Experimental results

Experiments find that Al2SiO5 (andalusite, 298 K) has a volume thermal expansion coefficient of 24.7 10⁻⁶/K.
Experiments find that Mg1.8Fe0.2SiO4 (olivine, 1500 K) has a volume thermal expansion coefficient of 40.7 10⁻⁶/K.
Experiments find that Pu (Fddd, γ, 486 to 585 K) has a volume thermal expansion coefficient of 104 10⁻⁶/K.